By experiment, one obtains for YbAs (Fm-3m, NaCl type) a unit cell of a = 5.698 Å.

Measurements on Ca2SiO4 (powder, α'H, 1573 K) yield a unit cell of a = 6.883 Å, b = 5.605 Å, c = 9.543 Å.

By experiment, one obtains for Rb3Bi (P63/mmc, Na3As type) a unit cell of a = 6.42 Å, c = 11.46 Å.

By experiment, one obtains for Ga(H2O)6(NO3)3(H2O)3 (monoclinic) a unit cell of a = 13.961 Å, b = 9.65 Å, c = 10.974 Å.

Measurements on Nb0.975W0.025 yield a unit cell of a = 3.28 Å.

Measurements on ZnGa2Te4 (I-4) yield a unit cell of a = 5.93 Å, c = 11.8 Å.

By experiment, one obtains for NiAs (P63/mmc, NiAs type) a unit cell of c = 5.028 Å.

Measurements on Au48Al38Tm14 (Im-3, 1/1 approximant, Tsai-type) yield a unit cell of a = 14.458 Å.